Measured properties

- LiBeF3 (298 K): formation enthalpy (experimental) -395 kcal/mol
- ZrSiO4 (I41/amd, zircon, 298 K): formation enthalpy (experimental) -486 kcal/mol
- As (γ yellow, 298 K): formation enthalpy (experimental) 3.5 kcal/mol
- Ag2O2 (298 K): formation enthalpy (experimental) -6.3 kcal/mol